AgBr (623 K) | experimental | elastic constant C11 36.3 GPa
Cu0.829Zn0.171 (300 K) | experimental | elastic constant C11 149.9 GPa
Cu (Fm-3m, fcc, 298 K) | experimental | elastic constant C11 166.1 GPa
Si (Fd-3m, diamond, 298 K) | experimental | elastic constant C11 166.2 GPa
Ag0.3Zn0.7 (hcp) | experimental | elastic constant C11 130 GPa
ZnS (cubic) | experimental | elastic constant C11 103.2 GPa
LiNbO3 | experimental | elastic constant C11 198 GPa
BaF2 (Fm-3m, C1, 300 K) | experimental | elastic constant C11 92 GPa
Ar (solid, 80 K) | experimental | elastic constant C11 2.77 GPa